In the laboratory, SnO2 (film, 5.3e+20 carriers per cm³, spatial ALD at 100 C, H2O2 oxidant, 50 sccm carrier gas, oxygen-deficient) shows an electron mobility of 19.3 cm²/(V s). According to lab measurements, Si (5.6e+15 carriers per cm³, majority carriers, n-type Czochralski, dopant-compensated) has an electron mobility of 285 cm²/(V s). In the laboratory, MoS2 (6e+15 carriers per cm³, n-type natural crystal, in the basal plane, Hall) shows an electron mobility of 57 cm²/(V s). According to lab measurements, Ga2O3 (C2/m, film, 4e+17 carriers per cm³, β, Si-doped, LPCVD on off-axis c-sapphire, highest of series) has an electron mobility of 65 cm²/(V s). In the laboratory, GaAs (lower valley, low field) shows an electron mobility of 8000 cm²/(V s). According to lab measurements, GaP (film, 1.5e+16 carriers per cm³, n-type, LPE layer grown with excess Ga2O3 (O-doped), Hall, 300 K) has an electron mobility of 142 cm²/(V s). According to lab measurements, ZnO (film, 1.5e+20 carriers per cm³, F-doped, 1.2 at.% F, ALD film on glass, Hall, 298 K) has an electron mobility of 19.49 cm²/(V s). According to lab measurements, AlSb (F-43m, zincblende, high-purity, 300 K) has an electron mobility of 200 cm²/(V s). In the laboratory, GaN (2H, along a) shows an electron mobility of 1000 cm²/(V s). In the laboratory, Si (relatively pure material, 300 K) shows an electron mobility of 1500 cm²/(V s). According to lab measurements, Si (1e+17 carriers per cm³) has an electron mobility of 700 cm²/(V s). According to lab measurements, PbTe (3.6e+17 carriers per cm³, n-type, degenerate, Hall, 4.2 K) has an electron mobility of 3000000 cm²/(V s). According to lab measurements, ZnSe (low carrier density, Hall, 300 K) has an electron mobility of 500 cm²/(V s). In the laboratory, In0.498Ga0.502P (film, epitaxial, lattice matched to GaAs, Hall, 80 K) shows an electron mobility of 8300 cm²/(V s). In the laboratory, Hg0.8Cd0.2Te (2e+15 carriers per cm³, n-type, high-mobility sample, x approximately 0.2, Hall, 4.2 K) shows an electron mobility of 300000 cm²/(V s). According to lab measurements, SnS2 has an electron mobility of 50 cm²/(V s). According to lab measurements, GaP (film, maximum mobility, Hall, 298 K) has an electron mobility of 160 cm²/(V s). According to lab measurements, GaAs (2.1e+07 carriers per cm³, undoped semi-insulating LEC, Hall) has an electron mobility of 6572 cm²/(V s). According to lab measurements, NbO2 (600 K) has an electron mobility of 0.5 cm²/(V s). In the laboratory, AgCl (photoelectrons, Hall, 298 K) shows an electron mobility of 51 cm²/(V s). In the laboratory, SiC (F-43m, 3C, 300 K) shows an electron mobility of 750 cm²/(V s). In the laboratory, InAs (2.3e+17 carriers per cm³, n-type, Sn-doped whisker) shows an electron mobility of 17000 cm²/(V s). In the laboratory, Au (film, film much thicker than mean free path, Hall, 298 K) shows an electron mobility of 30 cm²/(V s). According to lab measurements, ZnTe (sphalerite, 298 K) has an electron mobility of 340 cm²/(V s).